{"formula": "Ce0.94Sm0.06O1.97 (activation energy of oxygen vacancy diffusion within single grains, for O, 253 to 433 K)", "source": "experimental", "vacancy migration energy [eV]": 0.66}
{"formula": "KBr (cation vacancy motion enthalpy, for K)", "source": "experimental", "vacancy migration energy [eV]": 0.6}
{"formula": "NaCl (anion vacancy, migration enthalpy, for Cl)", "source": "experimental", "vacancy migration energy [eV]": 1}
{"formula": "MgO (cation vacancy, for Mg)", "source": "experimental", "vacancy migration energy [eV]": 2.28}
{"formula": "Mo (Im-3m, bcc)", "source": "experimental", "vacancy migration energy [eV]": 1.35}
{"formula": "Ag (Fm-3m, fcc)", "source": "experimental", "vacancy migration energy [eV]": 0.65}
{"formula": "NaI (analysis excluding strongly curved region near melting, for Na)", "source": "experimental", "vacancy migration energy [eV]": 0.6}
{"formula": "Al (average of experimental values)", "source": "experimental", "vacancy migration energy [eV]": 0.65}
{"formula": "NaF (analysis including long-range electrostatic interactions, for Na)", "source": "experimental", "vacancy migration energy [eV]": 0.95}
{"formula": "NaCl (single vacancy mechanism, for Cl)", "source": "experimental", "vacancy migration energy [eV]": 0.86}
{"formula": "Au (single vacancy, best value from quenching-recovery studies)", "source": "experimental", "vacancy migration energy [eV]": 0.9}
{"formula": "Mo (Im-3m, bcc, monovacancy)", "source": "experimental", "vacancy migration energy [eV]": 1.35}
{"formula": "KCl (single vacancy mechanism, for Cl)", "source": "experimental", "vacancy migration energy [eV]": 0.87}
{"formula": "NaCl (approximate experimental value, for Cl)", "source": "experimental", "vacancy migration energy [eV]": 1.06}
{"formula": "NaCl (cation vacancy migration enthalpy, from SrCl2-doped crystals, for Na)", "source": "experimental", "vacancy migration energy [eV]": 0.65}
{"formula": "KBr (cation vacancy, for K)", "source": "experimental", "vacancy migration energy [eV]": 0.65}